{"formula": "BaFeSn(PO4)3 (powder, NZP type, along c, 298 to 1073 K)", "source": "experimental", "linear thermal expansion coefficient [10⁻⁶/K]": 2.39}
{"formula": "Ti2AlN (along a)", "source": "experimental", "linear thermal expansion coefficient [10⁻⁶/K]": 10.6}
{"formula": "U (298 K)", "source": "experimental", "linear thermal expansion coefficient [10⁻⁶/K]": 13.3}
{"formula": "Al2O3 (R-3c, ceramic, corundum, sintered, 273.15 to 1773.15 K)", "source": "experimental", "linear thermal expansion coefficient [10⁻⁶/K]": 8.77}
{"formula": "Si3N4 (ceramic)", "source": "experimental", "linear thermal expansion coefficient [10⁻⁶/K]": 3.5}
{"formula": "NbC (cubic, 293 to 2473 K)", "source": "experimental", "linear thermal expansion coefficient [10⁻⁶/K]": 7.3}
{"formula": "TiN (Fm-3m, NaCl type)", "source": "experimental", "linear thermal expansion coefficient [10⁻⁶/K]": 6.81}
{"formula": "Lu3Al5O12 (300 K)", "source": "experimental", "linear thermal expansion coefficient [10⁻⁶/K]": 6.13}
{"formula": "SiC (800 K)", "source": "experimental", "linear thermal expansion coefficient [10⁻⁶/K]": 5}
{"formula": "Ag (Fm-3m, fcc, 273 to 373 K)", "source": "experimental", "linear thermal expansion coefficient [10⁻⁶/K]": 19.1}
{"formula": "Lu2(MoO4)3 (orthorhombic, along b, 298 to 1073 K)", "source": "experimental", "linear thermal expansion coefficient [10⁻⁶/K]": -1.64}
{"formula": "(ZrO2)0.9(Y2O3)0.1 (ceramic, 1173 K)", "source": "experimental", "linear thermal expansion coefficient [10⁻⁶/K]": 10.41}
{"formula": "Pb (mean coefficient, 273 to 373 K)", "source": "experimental", "linear thermal expansion coefficient [10⁻⁶/K]": 29}
{"formula": "BN (ceramic, hexagonal, hot-pressed, parallel to pressing direction, 973 K)", "source": "experimental", "linear thermal expansion coefficient [10⁻⁶/K]": 8.06}
{"formula": "AlFe (600 K)", "source": "experimental", "linear thermal expansion coefficient [10⁻⁶/K]": 20}
{"formula": "Mo (polycrystal, unannealed wire, mean coefficient up to this temperature, 1773 K)", "source": "experimental", "linear thermal expansion coefficient [10⁻⁶/K]": 6.2}